Values from experiment

Experiment gives Cs2Pd3S4 (C2/m) a density of 4.93 g/cm³.
Experiments find that SiC (R3m, 15R, 298 K) has a density of 3.24 g/cm³.
Experiment gives Cr23C6 (cubic) a density of 7 g/cm³.
Experiment gives Pb6Ag4Sb10S23 (ramdohrite) a density of 5.43 g/cm³.
Experiments find that HgO (powder, yellow form, 300.5 K) has a density of 11.03 g/cm³.
Experiment gives SiC (α, whisker) a density of 3.15 g/cm³.
Experiments find that ZrO2 (baddeleyite) has a density of 5.8267 g/cm³.
Experiment gives RbN3 (293 K) a density of 2.788 g/cm³.
Experiment gives Pm (P63/mmc, α-La type, 298 K) a density of 7.26 g/cm³.
Experiment gives PbS (cubic) a density of 7.58 g/cm³.
Experiments find that TiC (cubic, theoretical density) has a density of 4.94 g/cm³.
Experiment gives BaSO4 (barite, specific gravity) a density of 4.5 g/cm³.
Experiment gives HgS (powder, artificial vermilion pigment) a density of 8.09 g/cm³.
Experiment gives LiGaO2 (orthorhombic, point group mm2) a density of 4.187 g/cm³.
Experiments find that Na2CaMg5Si8O22F2 (fluor-richterite, monoclinic amphibole) has a density of 3.035 g/cm³.
Experiment gives TiO2 (I41/amd, anatase, 299 K) a density of 3.899 g/cm³.
Experiments find that YbCl2 (Pbca, SrI2 type, 298 K) has a density of 5.299 g/cm³.
Experiments find that MgSiO3 (majorite garnet, magnesium end-member, 298 K) has a density of 3.51 g/cm³.
Experiments find that Ca3Al2Si3O12 (grossular, garnet, 99 mol% grossular, 298 K) has a density of 3.602 g/cm³.
Experiments find that Cs8Sn10O4S20(H2O)13 (monoclinic, calculated from lattice parameters) has a density of 3.377 g/cm³.
Experiments find that Al2O3 (δ) has a density of 3.66 g/cm³.
Experiment gives Be3Al2Si6O18 (beryl (emerald), natural emerald from Mozambique, with impurities) a density of 2.73 g/cm³.
Experiment gives SnO (tetragonal) a density of 6.39 g/cm³.
Experiment gives Ca4Si2O6(CO3)(OH)2 (fukalite) a density of 2.77 g/cm³.